Experimental results

Zn (polycrystal, chill cast, 293 to 473 K) was studied experimentally, and its linear thermal expansion coefficient equals 34 10⁻⁶/K. Al4SiO8 (orthorhombic, along a, 573 to 1173 K) was studied experimentally, and its linear thermal expansion coefficient equals 4.1 10⁻⁶/K. As measured, NaY(WO4)2 (I41/a, scheelite, Yb-doped, about 6 at% Yb in melt, along c, 473 to 1273 K) is found to have a linear thermal expansion coefficient of 18 10⁻⁶/K. As measured, Yb (673 K) is found to have a linear thermal expansion coefficient of 31 10⁻⁶/K. As measured, Na (293 K) is found to have a linear thermal expansion coefficient of 69 10⁻⁶/K. Al (293 to 473 K) was studied experimentally, and its linear thermal expansion coefficient equals 24 10⁻⁶/K. As measured, ThSiO4 (I41/amd, zircon structure, 298 to 773 K) is found to have a linear thermal expansion coefficient of 2.5 10⁻⁶/K. As measured, CuI is found to have a linear thermal expansion coefficient of 19 10⁻⁶/K. SiO2 (amorphous, 873 to 1473 K) was studied experimentally, and its linear thermal expansion coefficient equals 0.5 10⁻⁶/K. As measured, Pt0.9Ir0.1 (273 to 373 K) is found to have a linear thermal expansion coefficient of 8.9 10⁻⁶/K. As measured, Be3Al2(SiO3)6 (P6/mcc, beryl, along c, 313 K) is found to have a linear thermal expansion coefficient of -1.3 10⁻⁶/K. As measured, W (polycrystal, powder-metallurgical sheet, 300 to 1000 K) is found to have a linear thermal expansion coefficient of 4.5 10⁻⁶/K. As measured, Cr (film, electrodeposited from chromic acid, 293 to 473 K) is found to have a linear thermal expansion coefficient of 7.4 10⁻⁶/K. As measured, Cu2O (cuprite, 298 K) is found to have a linear thermal expansion coefficient of 0.9 10⁻⁶/K. As measured, CaO (Fm-3m, NaCl type) is found to have a linear thermal expansion coefficient of 13 10⁻⁶/K. SiC (whiskers, >98% SiC) was studied experimentally, and its linear thermal expansion coefficient equals 4.8 10⁻⁶/K.